{"formula": "PbMg0.2233Nb0.4467Ti0.33O3 (rhombohedral, single domain state)", "source": "experimental", "piezoelectric coefficient d33 [pC/N]": 190}
{"formula": "Pb0.98La0.02(Zr0.65Ti0.35)0.995O3 (ceramic, poled ceramic)", "source": "experimental", "piezoelectric coefficient d33 [pC/N]": 150}
{"formula": "K0.474Na0.455Li0.052Nb0.948Sb0.052O3 (ceramic)", "source": "experimental", "piezoelectric coefficient d33 [pC/N]": 265}
{"formula": "Pb(Yb0.5Nb0.5)0.6Ti0.4O3 ([001] poled, domain engineered, along [001])", "source": "experimental", "piezoelectric coefficient d33 [pC/N]": 1200}
{"formula": "Ba0.8Bi0.1K0.1TiO3 (ceramic, perovskite)", "source": "experimental", "piezoelectric coefficient d33 [pC/N]": 63}
{"formula": "PbZr0.62Ti0.38O3 (ceramic, sintered in oxygen, poled at 4 MV/m)", "source": "experimental", "piezoelectric coefficient d33 [pC/N]": 41}
{"formula": "Pb(Mn0.3333Sb0.6667)0.05(Zr0.52Ti0.48)0.95O3 (ceramic, maximum, 4 mol% ZnO added, sintered at 1000 C)", "source": "experimental", "piezoelectric coefficient d33 [pC/N]": 335}
{"formula": "Pb(Ni0.3333Sb0.6667)0.02(Zr0.52Ti0.48)0.98O3 (ceramic, perovskite, poled, mixed tetragonal and rhombohedral phases)", "source": "experimental", "piezoelectric coefficient d33 [pC/N]": 301}
{"formula": "Pb(Zr0.54Ti0.46)O3 (ceramic, perovskite, poled ceramic, 298 K)", "source": "experimental", "piezoelectric coefficient d33 [pC/N]": 152}
{"formula": "ZnO (hexagonal, class 6mm)", "source": "experimental", "piezoelectric coefficient d33 [pC/N]": 10.6}
{"formula": "Bi0.5Na0.5TiO3 (ceramic)", "source": "experimental", "piezoelectric coefficient d33 [pC/N]": 91}
{"formula": "BaTiO3 ([111]-poled, engineered domains, neutral walls, domain size 22 um, along [111])", "source": "experimental", "piezoelectric coefficient d33 [pC/N]": 256}